According to lab measurements, SnCl2(H2O)2 (298 K) has a formation enthalpy of -921.3 kJ/mol.

In the laboratory, UO3 shows a formation enthalpy of -1264 kJ/mol.